By experiment, one obtains for Dy14W4O33 (298 K) a standard entropy of 1423 J/(mol K).

Measurements on Ni (298.15 K) yield a standard entropy of 30.13 J/(mol K).

Measurements on KF (298 K) yield a standard entropy of 66.57 J/(mol K).

Measurements on MgTe (298 K) yield a standard entropy of 74.5 J/(mol K).

By experiment, one obtains for ZrSiO4 (298 K) a standard entropy of 84.5 J/(mol K).

Measurements on SiO2 (amorphous, glass, 298 K) yield a standard entropy of 46.89 J/(mol K).

Measurements on Ho (P63/mmc, hcp, 298 K) yield a standard entropy of 75.03 J/(mol K).

By experiment, one obtains for Be (298.15 K) a standard entropy of 9.437 J/(mol K).

Measurements on AgF (Fm-3m, rock salt (B1), 298.15 K) yield a standard entropy of 83.7 J/(mol K).

Measurements on Mg(OH)2 (brucite, 298 K) yield a standard entropy of 63.064 J/(mol K).

Measurements on NaOCN (cyanate) yield a standard entropy of 96.7 J/(mol K).

Measurements on Pr6O11 (298 K) yield a standard entropy of 488.6 J/(mol K).

Measurements on BeCl2 (orthorhombic, 298 K) yield a standard entropy of 82.7 J/(mol K).

Measurements on CaSiO3 (wollastonite-I, 298 K) yield a standard entropy of 81.81 J/(mol K).

Measurements on Mo2C (298.15 K) yield a standard entropy of 65.82 J/(mol K).

By experiment, one obtains for CaSeO4(H2O)2 (derived from Gibbs energy and enthalpy, 298.15 K) a standard entropy of 198.8 J/(mol K).